Laboratory data

Ru | lab-measured | heat capacity 23.4 J/(mol K)
CdS (P63mc, greenockite, 298 K) | lab-measured | heat capacity 47.29 J/(mol K)
P (red, 298.15 K) | lab-measured | heat capacity 21.2 J/(mol K)
CrO3 (298 K) | lab-measured | heat capacity 69.34 J/(mol K)
Pr (298.15 K) | lab-measured | heat capacity 26.99 J/(mol K)
Cr2O3 (298 K) | lab-measured | heat capacity 120.4 J/(mol K)
Ag2CO3 (P21, monoclinic, 298 K) | lab-measured | heat capacity 111.6 J/(mol K)
V (298 K) | lab-measured | heat capacity 24.56 J/(mol K)
Si (technically pure, 298 K) | lab-measured | heat capacity 18.9 J/(mol K)
CaUO4 (R-3m, rhombohedral, 298.15 K) | lab-measured | heat capacity 123.8 J/(mol K)
Sc (298 K) | lab-measured | heat capacity 25.51 J/(mol K)
SiO2 (quartz, 273 to 373 K) | lab-measured | heat capacity 48 J/(mol K)